{"formula": "AgI (body-centred cubic iodine lattice, disordered Ag (called γ here, usually α-AgI), phase stable above 146 C)", "source": "experimental", "unit cell": "a = 5.03 Å"}
{"formula": "Fe (Fm-3m, γ, fcc, 1634 K)", "source": "experimental", "unit cell": "a = 3.681 Å"}
{"formula": "Y2Mg3Zn3 (Fm-3m, MnCu2Al type, approximate composition)", "source": "experimental", "unit cell": "a = 6.848 Å"}
{"formula": "CoSbS (pararammelsbergite type, 298 K)", "source": "experimental", "unit cell": "a = 5.835 Å"}
{"formula": "Si (calibration standard)", "source": "experimental", "unit cell": "a = 5.431 Å"}
{"formula": "Cr2Mg3Al18 (Fd-3m, E phase)", "source": "experimental", "unit cell": "a = 14.53 Å"}
{"formula": "K2Ag2GeS4 (monoclinic)", "source": "experimental", "unit cell": "a = 13.293 Å, b = 6.359 Å, c = 12.401 Å"}
{"formula": "Ca2Fe(PO4)2(H2O)4 (anapaite)", "source": "experimental", "unit cell": "a = 6.41 Å, b = 6.88 Å, c = 5.86 Å"}